Laboratory data

formula & method & reflectance [%] \\
\hline
FeS2 (at 700 nm, pyrite) & experiment & 57 \\
PdHg (P4/mmm, at 540 nm, potarite) & experiment & 61 \\